Measured properties

TiB2 (298.15 K) | lab-measured | heat capacity 45.6 J/(mol K)
CaCN2 (R-3m, F5_1, 298 K) | lab-measured | heat capacity 83.2 J/(mol K)